Experimental results

Researchers measured Zr (P63/mmc, hcp) and found that its unit cell is a = 3.229 Å, c = 5.141 Å.
When Sr (Fm-3m, fcc) is measured, the unit cell is a = 6.1 Å.
Researchers measured Zr2Ni7 (monoclinic C2/m) and found that its unit cell is a = 4.698 Å, b = 8.235 Å, c = 12.193 Å.
When FeOCl (orthorhombic) is measured, the unit cell is a = 3.758 Å, c = 3.307 Å.
When Cu2HgI4 (F-43m, α, zincblende type (B3)) is measured, the unit cell is a = 6.115 Å.
Researchers measured V2O3 (R-3c, corundum) and found that its unit cell is a = 4.949 Å.
Researchers measured AuBa2Ca3Cu4O11 and found that its unit cell is a = 3.827 Å, b = 3.851 Å, c = 18.494 Å.
When PbS (Fm-3m, rocksalt (B1)) is measured, the unit cell is a = 5.929 Å.
Researchers measured Cs2RbC60 (fcc) and found that its unit cell is a = 14.493 Å.
When Sn (I41/amd, powder, nanocrystalline phase in 20 h ball-milled composite) is measured, the unit cell is a = 5.83 Å, c = 3.182 Å.
Researchers measured Am2Hf2O7 (Fd-3m, pyrochlore) and found that its unit cell is a = 10.65 Å.
Researchers measured Gd2Si3O3N4 (P-421m) and found that its unit cell is a = 7.63 Å, c = 4.98 Å.
When Al (fcc, 298 K) is measured, the unit cell is a = 4.04 Å.
When CrHo4S7 (Y5S7 type) is measured, the unit cell is a = 12.56 Å, b = 3.77 Å, c = 11.32 Å.
Researchers measured Ni3Sn (hP8) and found that its unit cell is a = 5.29 Å.
When KSmS2 (R-3m, α-NaFeO2 type) is measured, the unit cell is a = 4.107 Å, c = 21.76 Å.
When PbZrO3 (orthorhombic antiferroelectric, 298 K) is measured, the unit cell is a = 5.876 Å, b = 11.771 Å, c = 8.219 Å.
When Nd2Al0.5Si2.5O3.5N3.5 (tetragonal M' phase) is measured, the unit cell is c = 5.067 Å.
Researchers measured Cr3Se4 (Cr3S4 type, body-centred I2/m cell) and found that its unit cell is a = 6.32 Å, b = 3.62 Å, c = 11.77 Å.
Researchers measured N (P63/mmc, β, below -210.004 C) and found that its unit cell is a = 4.05 Å, c = 6.604 Å.
Researchers measured Mg3Si4O10(OH)2 (talc, 2M1 mica) and found that its unit cell is a = 5.287 Å, b = 9.158 Å, c = 18.95 Å.
When Ca (Fm-3m, α, fcc, 291 K) is measured, the unit cell is a = 5.593 Å.
When NaAlSiO4 (high carnegeite, cubic, 1023 K) is measured, the unit cell is a = 7.325 Å.
Researchers measured Mo2GaC (P63/mmc, Cr2AlC type) and found that its unit cell is c = 13.18 Å.
Researchers measured Th0.925Tm0.075O1.9625 (Fm-3m, fluorite, 298 K) and found that its unit cell is a = 5.599 Å.
Researchers measured HoBa2Cu3O7 (orthorhombic 123) and found that its unit cell is a = 3.825 Å.
When MgScBO4 (warwickite) is measured, the unit cell is a = 9.49 Å, b = 9.422 Å, c = 3.219 Å.
Researchers measured Ti4Cu2O (Fd-3m, Fe3W3C type) and found that its unit cell is a = 11.49 Å.
Researchers measured TlGaS2 (monoclinic) and found that its unit cell is a = 10.4 Å, b = 10.4 Å, c = 15.2 Å.
Researchers measured K2Cu3FeS4 (I4/mmm, murunskite) and found that its unit cell is a = 3.88 Å, c = 13.1 Å.
When Pt2Te3 (rhombohedral, hexagonal axes) is measured, the unit cell is a = 4.003 Å, c = 50.89 Å.
When CaBe2P2O8 (hurlbutite, P21/a setting) is measured, the unit cell is a = 8.306 Å, b = 8.79 Å, c = 7.804 Å.